Reported measurements

[lab-measured] U (P42/mnm, β): work function = 3.5 eV
[lab-measured] Eu2O3 (effective work function at T, 1850 K): work function = 3.5 eV
[lab-measured] YB6 (Richardson work function): work function = 2.2 eV
[lab-measured] Mo (Richardson work function, not temperature-corrected): work function = 4.4 eV
[lab-measured] Ta ((110) face, linear temperature fit extrapolated to 0 K): work function = 4.8 eV
[lab-measured] Na: work function = 2.8 eV
[lab-measured] C (monolayer, graphene): work function = 4.6 eV
[lab-measured] GaAs (F-43m, zincblende, intrinsic, 300 K): work function = 4.7 eV
[lab-measured] W18O49: work function = 6.4 eV
[lab-measured] W (Im-3m, bcc): work function = 4.5 eV
[lab-measured] Tb: work function = 3.1 eV
[lab-measured] Ba3Er4O9 (thermionic, 1300 K): work function = 2.2 eV
[lab-measured] Rh (Fm-3m, fcc, 298 K): work function = 5 eV
[lab-measured] Gd (film, polycrystalline): work function = 3.1 eV
[lab-measured] Si (lowest value over a doping series): work function = 4.8 eV
[lab-measured] LaB6 ((110) face, effective work function, bulk B/La = 5.74, 1600 K): work function = 2.8 eV